Laboratory data

## In0.52Al0.48As (lattice-matched, with InP, In0.52Al0.48As's edge is higher)
Measured results
size of the valence band offset: 324 meV